CrO2F2 (at triple point, 873 mm Hg) | measured | melting point 32 °C
Se (γ) | measured | melting point 217 °C
Mg17Ba2 | measured | melting point 707 °C
NiS2 (vaesite, melts to two immiscible liquids) | measured | melting point 1020 °C
HgSb4S8 (livingstonite) | measured | melting point 453 °C
B2O3 (hexagonal) | measured | melting point 450 °C
Ni0.78Cr0.22 (fcc, nominal 20 wt% Cr) | measured | melting point 1400 °C
Nb (cubic) | measured | melting point 2470 °C
In2PbSb4Te4 (orthorhombic, incongruent, syntectic; variable-composition phase) | measured | melting point 530 °C
LiAl | measured | melting point 718 °C
Lu2SiO5 (C2/c, monoclinic C2/c) | measured | melting point 2100 °C
FeSb2 (Pnnm, marcasite, incongruent, peritectic) | measured | melting point 750 °C
Al2O3 (plasma-sprayed) | measured | melting point 2040 °C
V (rounded to nearest 10 C) | measured | melting point 1900 °C
Sr3Al2 (incongruent) | measured | melting point 666 °C
UPt3 (congruent) | measured | melting point 1700 °C
CePO4 (P21/c, monazite) | measured | melting point 2040 °C
LaNi (Cmcm, CrB type) | measured | melting point 715 °C
ZrBe2 (incongruent) | measured | melting point 1240 °C
PtSn | measured | melting point 1280 °C
Cu2SnS3 (congruent, approximate) | measured | melting point 856 °C
TlF | measured | melting point 327 °C
La2Te3 | measured | melting point 1480 °C
Sb (hexagonal) | measured | melting point 631 °C
Pt0.892Rh0.108 | measured | melting point 1820 °C
MgHo (Pm-3m, CsCl type, incongruent (peritectic)) | measured | melting point 845 °C
K3PO4 | measured | melting point 1640 °C
Lu2SiO5 | measured | melting point 2100 °C
Co(ClO4)2(H2O)6 | measured | melting point 143 °C
MnFe2O4 | measured | melting point 1570 °C
GdCa4O(BO3)3 (Cm, Yb,Er-doped, approximate) | measured | melting point 1480 °C
Se (hexagonal) | measured | melting point 219 °C